| formula | refractive index, experimental |
|---|---|
| (NH4)2Co(SO4)2(H2O)6 (at 589 nm, Tutton's salt, least principal value) | 1.4902 |
| CsBr (at 589 nm, eightfold-coordinated structure) | 1.698 |
| Ca2P2O7 (anisotropic crystal) | 1.6 |
| ZnS (F-43m, zincblende, long-wavelength electronic limit) | 2.24 |